Q: What linear thermal expansion coefficient has been measured for Sc (α (hcp), average, 673 K)?
A: 11.4 10⁻⁶/K.

Task: give the experimental result for ZrSiO4 (ceramic, substantially pure body, 298 to 673 K).
Answer: linear thermal expansion coefficient 4.01 10⁻⁶/K